Laboratory data

As measured, Ba0.52Sr0.48Nb2O6 (300 K) is found to have a spontaneous polarisation of 25 μC/cm².